Bi2Sr2CuO6 (Cccm, approximate maximum value) by measurement -> superconducting temperature 10 K
YBa2Cu3O7 (Pmmm, orthorhombic, oxygen content 6.8 to 7.0) by measurement -> superconducting temperature 92 K
RbK2C60 (fcc, diamagnetic onset) by measurement -> superconducting temperature 23 K
YBa2Cu3O7 (film, orthorhombic perovskite, zero resistance; oxygen-deficient O7-x, x not stated; sputtered on Si at 650 C) by measurement -> superconducting temperature 76 K
BaBi0.25Pb0.75O3 (perovskite) by measurement -> superconducting temperature 11 K
CuS2 (Pa-3, pyrite) by measurement -> superconducting temperature 1.5 K
W3O (Pm-3n, film, A15) by measurement -> superconducting temperature 1.1 K
YBa2Cu3O7 (film, onset, on CeO2-buffered Ni tape, 1 K transition width) by measurement -> superconducting temperature 89 K
Pd0.9Pt0.1Te2 by measurement -> superconducting temperature 1.65 K
Y9Co7 (approximate) by measurement -> superconducting temperature 3 K
Pb0.7Gd0.3Mo6S8 (polycrystal, Chevrel, nominal composition, minor impurity phases) by measurement -> superconducting temperature 7.4 K
UBe13 (polycrystal, in 8 T magnetic field) by measurement -> superconducting temperature 0.26 K
Fe0.29Co0.19Ni0.30Rh0.09Ir0.12Zr2 (I4/mcm, CuAl2 type) by measurement -> superconducting temperature 4.8 K
Zn (hexagonal) by measurement -> superconducting temperature 0.91 K
Bi2Sr2CaCu2O8 (Bi-2212) by measurement -> superconducting temperature 84 K
Mo0.8Ru0.2 (amorphous, film) by measurement -> superconducting temperature 9.5 K
Tc (hcp, approximate value) by measurement -> superconducting temperature 7.8 K
V3(Ga0.793Sb0.207) (Pm-3n, Cr3Si type) by measurement -> superconducting temperature 6.9 K
Ca12Al14O32 (film, 2e+21 carriers per cm³, C12A7 electride, onset, epitaxial electride film) by measurement -> superconducting temperature 0.4 K
Bi2Sr2CaCu2O8.154 (ceramic, tetragonal, onset, sintered in N2) by measurement -> superconducting temperature 87 K
YBa2Cu3O6.51 (ortho-II, transition width 3 K) by measurement -> superconducting temperature 56 K
Bi2Sr2CaCu2O8.2 (Bi-2212, maximum versus oxygen content, excess oxygen about 0.2) by measurement -> superconducting temperature 95 K
Nb0.9Rh0.1 by measurement -> superconducting temperature 2.8 K
Nb5Mo25Re25Ru35Rh10 (P63/mmc, hcp) by measurement -> superconducting temperature 6.5 K